## NH4I (298 K)
Measured results
formation enthalpy: -48.43 kcal/mol

## RbBr (Fm-3m, rock salt)
Measured results
formation enthalpy: -94 kcal/mol

## BaO (heat of oxidation per mole of metal)
Measured results
formation enthalpy: -133.4 kcal/mol

## P (α, white, relative to red phosphorus, 298 K)
Measured results
formation enthalpy: 4.17 kcal/mol

## HfC (cubic face-centered)
Measured results
formation enthalpy: -55 kcal/mol

## H3PO3 (relative to white phosphorus)
Measured results
formation enthalpy: -232.2 kcal/mol

## ThSi2 (298 K)
Measured results
formation enthalpy: -41.7 kcal/mol

## OsO4 (monoclinic, yellow, 298 K)
Measured results
formation enthalpy: -94.1 kcal/mol